{"formula": "Y10Co7Ga3 (Y10Co7Ga3 type)", "source": "measured", "unit cell": "a = 23.558 Å, b = 3.924 Å, c = 9.61 Å"}
{"formula": "NH4Br (CsCl type, phase stable -38 to 138 C)", "source": "measured", "unit cell": "a = 4.041 Å"}
{"formula": "AmNbO4 (α, YTaO4 type, monoclinic)", "source": "measured", "unit cell": "a = 5.444 Å, b = 11.25 Å, c = 5.141 Å"}
{"formula": "Dy2Co7H2.6", "source": "measured", "unit cell": "a = 4.984 Å, c = 38.699 Å"}